Researchers measured Na2Al2Si3O10(H2O)2 (polycrystal, natrolite, 298 K) and found that its thermal conductivity is 2 W/(m K).
When Al2O3 (298 K) is measured, the thermal conductivity is 33 W/(m K).
When SrZrO3 (perovskite, 1473 K) is measured, the thermal conductivity is 2.4 W/(m K).
Researchers measured CsBr and found that its thermal conductivity is 0.96 W/(m K).
Researchers measured TiC0.99 (ceramic, 2.9% porosity, 2200 K) and found that its thermal conductivity is 47 W/(m K).
Researchers measured SiO2 (quartz, in the basal plane, 83 K) and found that its thermal conductivity is 24 W/(m K).
Researchers measured CaMoO4 (tetragonal, along c, 300 K) and found that its thermal conductivity is 3.8 W/(m K).
Researchers measured Al23O27N5 (ceramic, γ-AlON, spinel) and found that its thermal conductivity is 13 W/(m K).
Researchers measured Fe (commercially pure, 293 K) and found that its thermal conductivity is 78 W/(m K).
When Co (1000 K) is measured, the thermal conductivity is 51 W/(m K).
Researchers measured BN (polycrystal, pyrolytic, 4.4% porosity, in the basal plane, 100 K) and found that its thermal conductivity is 500 W/(m K).
When Mg2Al4Si5O18 (cordierite, 298 to 573 K) is measured, the thermal conductivity is 4 W/(m K).